Experiments find that Ge (for Ge) has a diffusion prefactor D0 of 10 cm²/s. Experiments find that Hf (for O, 773 to 1323 K) has a diffusion prefactor D0 of 0.66 cm²/s. Experiment gives Al (for Zn, 630 to 926 K) a diffusion prefactor D0 of 0.259 cm²/s. Experiment gives C (Fd-3m, diamond, 3He, industrial diamond, for He) a diffusion prefactor D0 of 6.1e-11 cm²/s. Experiments find that Fe (α, bcc, approximate value, for H) has a diffusion prefactor D0 of 0.00075 cm²/s. Experiment gives Ge (intrinsic diffusion, for P) a diffusion prefactor D0 of 9.1 cm²/s. Experiments find that MoO3 (for O, 683 to 773 K) has a diffusion prefactor D0 of 9.1e-08 cm²/s. Experiment gives Au0.2Ni0.8 (polycrystal, for Ni) a diffusion prefactor D0 of 0.05 cm²/s. Experiments find that Fe (γ, for H) has a diffusion prefactor D0 of 0.019 cm²/s. Experiments find that RbBr (for Rb, 873 to 1033 K) has a diffusion prefactor D0 of 3.1 cm²/s. Experiment gives Ag0.9979Pb0.0021 (for Ag, 873 to 1073 K) a diffusion prefactor D0 of 0.22 cm²/s. Experiment gives Tl (P63/mmc, hcp, for Ag, along c) a diffusion prefactor D0 of 0.027 cm²/s. Experiments find that Ni (Fm-3m, fcc, for Ni) has a diffusion prefactor D0 of 2.22 cm²/s. Experiments find that BeO (P63mc, wurtzite, for O, 1673 to 2173 K) has a diffusion prefactor D0 of 1.61e-06 cm²/s. Experiment gives Si (intrinsic, substitutional dopant, for Al) a diffusion prefactor D0 of 1.385 cm²/s. Experiment gives InSb (average D at lower Zn concentration, Q 0.86 eV, for Zn) a diffusion prefactor D0 of 1.4e-07 cm²/s.